Experimental results

Q: What Vickers hardness has been measured for CoCrFeNiAl0.3Cu0.7Si0.1B0.3 (film, fcc, laser-clad coating, 0.5 kgf load, dendritic segregation)?
A: 342 kgf/mm².

Q: What Vickers hardness has been measured for ZrC (cubic, 50 kg load)?
A: 2700 kgf/mm².